Pr3CoGe2 (La3NiGe2 type) | experimental | unit cell a = 11.84 Å, b = 4.27 Å, c = 11.52 Å
CuLaS2 (monoclinic) | experimental | unit cell b = 6.91 Å, c = 7.3 Å
MnO (Fm-3m, NaCl structure) | experimental | unit cell a = 4.45 Å
V40Fe8Ti26Cr26 (Im-3m, bcc) | experimental | unit cell a = 3.03 Å
W (Im-3m, bcc, 298 K) | experimental | unit cell a = 3.17 Å
SrCrO4 (monoclinic) | experimental | unit cell a = 7.09 Å, b = 7.39 Å, c = 6.75 Å
PrBa2Cu2.4Al0.6O7 (ceramic, oxygen content 7-δ) | experimental | unit cell a = 3.92 Å, b = 3.92 Å, c = 11.67 Å
CaB2O(OH)6(H2O)2 (pentahydroborite) | experimental | unit cell a = 7.84 Å, b = 6.53 Å, c = 8.12 Å
Ce5Si3 (II, Laue group 4/mmm) | experimental | unit cell a = 11.01 Å, c = 4.03 Å
Th7Fe3 (Fe3Th7 type) | experimental | unit cell a = 9.85 Å, c = 6.15 Å
Y (P63/mmc, hcp) | experimental | unit cell a = 3.64 Å, c = 5.76 Å
Na2Te4O9 (β) | experimental | unit cell a = 16.32 Å, b = 10.45 Å, c = 10.89 Å
Sr2Nb2O7 | experimental | unit cell a = 26.65 Å, b = 7.94 Å, c = 5.71 Å
Ba2CuO3 (orthorhombic, oriented secondary phase in epitaxial RBa2Cu3O7 film) | experimental | unit cell c = 12.92 Å
LiRhMnO4 (spinel) | experimental | unit cell a = 8.3 Å
Mg12Pr (I4/mmm, Mn12Th type) | experimental | unit cell a = 10.34 Å, c = 5.98 Å
Cu3AsS4 | experimental | unit cell b = 7.4 Å
KAlSi3O8 (sanidine, 298 K) | experimental | unit cell a = 8.62 Å, b = 13.03 Å, c = 7.18 Å
KN3 (I4/mcm, tetragonal) | experimental | unit cell a = 6.12 Å, c = 7.1 Å
Cu3SbSe3 | experimental | unit cell a = 7.99 Å, b = 10.6 Å, c = 6.84 Å
Y3Si5 | experimental | unit cell a = 3.84 Å
ZrSi2 (orthorhombic) | experimental | unit cell c = 3.67 Å
CsCN (Pm-3m, CsCl type) | experimental | unit cell a = 4.25 Å
CuSeO3(H2O)2 (chalcomenite) | experimental | unit cell a = 6.67 Å, b = 9.19 Å, c = 7.38 Å